## NaN3 (R-3m, F5_1 type)
Lab-measured results
unit cell: a = 3.64 Å, c = 15.2 Å

## Ca2Al4Si12O32(H2O)10 (goosecreekite)
Lab-measured results
unit cell: a = 7.4 Å, b = 17.44 Å, c = 7.29 Å

## Cu (293 K)
Lab-measured results
unit cell: a = 3.62 Å

## Ba3Pb5 (oS32)
Lab-measured results
unit cell: a = 11.148 Å, b = 9.049 Å, c = 11.368 Å

## SnAsF7 (R32)
Lab-measured results
unit cell: a = 9.123 Å, c = 16.983 Å

## NaFeO2 (R-3m, F5_1 type)
Lab-measured results
unit cell: a = 3.03 Å, c = 15.96 Å

## CuO (monoclinic)
Lab-measured results
unit cell: a = 4.688 Å, b = 3.423 Å, c = 5.132 Å

## La0.6Sr0.4Co0.2Fe0.8O3 (R-3c, rhombohedral perovskite, before reduction, oxygen content nominal)
Lab-measured results
unit cell: a = 5.503 Å, c = 13.379 Å

## DyNi4B (P6/mmm, 298 K)
Lab-measured results
unit cell: a = 4.986 Å, c = 6.95 Å

## Na6Al6Si30O72(H2O)32 (clinoptilolite, I2/m setting)
Lab-measured results
unit cell: a = 7.41 Å, b = 17.89 Å, c = 15.85 Å

## Cs3CeF7 (cubic, (NH4)3ZrF7 type)
Lab-measured results
unit cell: a = 9.949 Å

## BiPS4
Lab-measured results
unit cell: a = 10.601 Å, b = 11.112 Å, c = 19.661 Å

## Ba(Mn0.5Re0.5)O3 (perovskite, (NH4)3FeF6 type)
Lab-measured results
unit cell: a = 8.18 Å

## Cd3As2 (D5_9)
Lab-measured results
unit cell: a = 8.96 Å, c = 12.66 Å

## EuGe (CrB type)
Lab-measured results
unit cell: a = 4.73 Å

## Fe2Lu (Fd-3m, C15 Cu2Mg type)
Lab-measured results
unit cell: a = 7.222 Å

## La(PO3)3 (orthorhombic)
Lab-measured results
unit cell: a = 11.303 Å, b = 8.648 Å, c = 7.397 Å

## BaCuP2O7
Lab-measured results
unit cell: a = 7.353 Å, b = 7.578 Å, c = 5.231 Å

## GaN (P63mc, wurtzite)
Lab-measured results
unit cell: a = 3.192 Å, c = 5.196 Å

## In16Sn4S32 (cubic, high-temperature form, black form, sulfur vacancies)
Lab-measured results
unit cell: a = 10.755 Å

## Ba5CaSm2Fe4O15 (P63mc, Ba6Nd2Al4O15 type)
Lab-measured results
unit cell: a = 11.655 Å, c = 6.987 Å

## NaFeO2 (β, orthorhombic)
Lab-measured results
unit cell: a = 5.672 Å, c = 5.377 Å

## La3BiTi3O12
Lab-measured results
unit cell: a = 5.39 Å, b = 5.39 Å, c = 32.8 Å

## LaBe13 (Fm-3c, NaZn13 type)
Lab-measured results
unit cell: a = 10.44 Å

## Cu2ZnGeSe4 (I-42m, stannite, 300 K)
Lab-measured results
unit cell: a = 5.61 Å, c = 11.047 Å

## BaGeO3 (hexagonal)
Lab-measured results
unit cell: a = 7.64 Å, c = 10.8 Å

## Ag16I12P2O7 (P6/mcc)
Lab-measured results
unit cell: a = 12.05 Å, c = 7.504 Å

## PbSiO3 (monoclinic)
Lab-measured results
unit cell: a = 11.209 Å, b = 7.041 Å, c = 12.22 Å

## Cu4SnS6 (erazoite, trigonal, natural mineral)
Lab-measured results
unit cell: a = 3.756 Å, c = 32.91 Å

## PbO2 (α, orthorhombic)
Lab-measured results
unit cell: a = 4.938 Å, b = 5.939 Å, c = 5.486 Å

## Cu (from interpolated thermal expansion measurements, 1000 K)
Lab-measured results
unit cell: a = 3.664 Å

## HClO4(H2O) (orthorhombic)
Lab-measured results
unit cell: a = 7.339 Å, b = 9.065 Å, c = 5.569 Å